Values from experiment

## Mg0.914Fe0.076Al1.999O4 (Fd-3m, spinel, Fe2+, larger-splitting doublet; quenched from 1000 C, for Fe, 80 K)
Lab-measured results
quadrupole splitting: 2.8 mm/s

## Fe2P2O7 (powder, Fe2+ site 1 (73% area), for Fe, 295 K)
Lab-measured results
quadrupole splitting: 2.4 mm/s

## Gd2Fe14B (8j1 site, for Fe, 85 K)
Lab-measured results
quadrupole splitting: 0.32 mm/s

## MgF2 (P42/mnm, rutile, dilute Fe3+ impurity from 57Co decay, for Fe, 295 K)
Lab-measured results
quadrupole splitting: 1.6 mm/s

## BaTi2Fe4O11 (R-block hexagonal ferrite, Fe at 2b site, for Fe)
Lab-measured results
quadrupole splitting: 0.86 mm/s

## Ti0.95Fe0.05O2 (P42/mnm, powder, rutile, Fe2+ doublet, mechanically alloyed TiO2 + Fe2O3, for Fe, 298 K)
Lab-measured results
quadrupole splitting: 2.2 mm/s

## Cs3Fe(CN)6 (for Fe, 300 K)
Lab-measured results
quadrupole splitting: 0.36 mm/s

## AlFeF5(H2O)7 (Fe2+ in Fe(OH2)6 octahedra, for Fe, 80 K)
Lab-measured results
quadrupole splitting: 3.6 mm/s